Reported measurements

[lab-measured] Ni50.6Al49.4 (Pm-3m, B2, for In): diffusion prefactor D0 = 20 cm²/s
[lab-measured] Co0.89Ni0.11 (for Co, 1436 to 1666 K): diffusion prefactor D0 = 2.5 cm²/s
[lab-measured] Cu (for Ge, 926 to 1288 K): diffusion prefactor D0 = 0.4 cm²/s
[lab-measured] PbSe (Fm-3m, rock-salt, for Sb, 923 to 1123 K): diffusion prefactor D0 = 0.34 cm²/s